| composition | unit cell, measured |
|---|---|
| Zn(UO2)3(MoO4)4(H2O)8 | a = 17.06 Å, b = 13.79 Å, c = 10.92 Å |
| Pr7O6(BO3)(PO4)2 (monoclinic) | b = 17.65 Å |
| Nd6CdGe2S14 (rhombohedral) | c = 5.76 Å |
| Mn(NH4)2(PO3)4 | a = 11.3 Å, b = 12.99 Å, c = 7.84 Å |
| FeS2 (Pa-3, pyrite, 299 K) | a = 5.41 Å |
| Ba(Co0.5Re0.5)O3 ((NH4)3FeF6 type ordered perovskite) | a = 8.09 Å |
| Fe1.74Ti1.26O5 (pseudobrookite) | a = 9.79 Å, b = 9.96 Å, c = 3.73 Å |
| BaB6 (Pm-3m, CaB6 type) | a = 4.28 Å |
| TeO2 (tellurite (β)) | a = 12.04 Å, b = 5.46 Å, c = 5.61 Å |
| Nb3Ge (Pm-3n, A15, nominal composition, annealed at 1350 C, sample contains Nb5Ge3) | a = 5.18 Å |
| KMgCl3(H2O)6 (carnallite) | a = 9.56 Å, b = 16.05 Å, c = 22.56 Å |
| Cu2Ge1.55Se3 (orthorhombic) | a = 3.93 Å, b = 22.24 Å, c = 11.8 Å |
| Au (nuclei on carbon, extrapolated to infinite radius, 1053 K) | a = 4.12 Å |
| Ca4(PO4)2O (monoclinic) | a = 9.46 Å, b = 11.96 Å, c = 7.02 Å |
| Na5Fe3F14 (monoclinic low-temperature form) | b = 7.46 Å |
| TlHgAs3S6 (simonite) | a = 5.95 Å, b = 11.4 Å, c = 15.98 Å |
| Ti2InC (211 MAX phase) | a = 3.13 Å, c = 14.06 Å |
| MgSnO3 (R-3, ilmenite) | a = 5.25 Å, c = 14.09 Å |
| Pr (close-packed hexagonal) | a = 3.67 Å |
| BaPbO3 (Pm-3m, cubic perovskite) | a = 4.27 Å |
| Nb0.65W0.35 | a = 3.25 Å |
| CuClLaNb2O7 (P4/mmm, powder, tetragonal) | a = 3.88 Å, c = 11.73 Å |
| CeNiSn (TiNiSi type) | a = 7.52 Å, b = 4.59 Å, c = 7.56 Å |
| Bi2.54Li0.38Nb2O9 | a = 24.84 Å, b = 5.45 Å, c = 5.45 Å |
| Ni3Al (Pm-3m, L12, no ternary addition) | a = 3.56 Å |
| PuF3 (LaF3 type) | c = 7.25 Å |
| Li3In2(PO4)3 (β, monoclinic high-temperature modification) | a = 8.59 Å |
| Mn3Sn (P63/mmc, Ni3Sn (D0_19) type, Sn-saturated at 475-635 C) | a = 5.67 Å, c = 4.54 Å |
| K2ZrSi3O9 (P63/m, wadeite) | a = 6.89 Å, c = 10.17 Å |
| SrFe12O19 (M-type hexagonal ferrite) | a = 5.86 Å, c = 23.03 Å |
| HfAl3 (I4/mmm, ZrAl3 type) | a = 3.99 Å, c = 17.16 Å |
| NdB6 (polycrystal) | a = 4.12 Å |